Experiment gives SiO2 (amorphous, fused silica) a Young's modulus of 71 GPa.

Experiments find that Al2SiO4F2 (topaz, along c) has a Young's modulus of 259.9 GPa.

Experiments find that SiC (polycrystal, β, chemical vapor deposited) has a Young's modulus of 461 GPa.

Experiment gives Al2O3 (ceramic, rhombohedral, 293 K) a Young's modulus of 400 GPa.

Experiment gives AlN (ceramic) a Young's modulus of 330 GPa.

Experiments find that AlN (ceramic, liquid-phase sintered) has a Young's modulus of 310 GPa.

Experiments find that Fe (whisker, along whisker axis) has a Young's modulus of 200 GPa.

Experiment gives SiC (hexagonal) a Young's modulus of 386 GPa.

Experiments find that Si3N4 (ceramic, hot pressed, typical value) has a Young's modulus of 310 GPa.

Experiments find that AlN (ceramic, 297 K) has a Young's modulus of 325 GPa.

Experiment gives Mg70Ca10Al20 (amorphous, metallic glass ribbon) a Young's modulus of 35 GPa.

Experiment gives W (293 K) a Young's modulus of 407 GPa.

Experiment gives SiO2 (amorphous, quartz glass fibre) a Young's modulus of 74 GPa.

Experiment gives Ti (purity above 99%, 296 K) a Young's modulus of 104 GPa.

Experiments find that AlAs (F-43m, zincblende, along [001]) has a Young's modulus of 82.2 GPa.

Experiments find that Y (derived from other measured elastic data) has a Young's modulus of 66.3 GPa.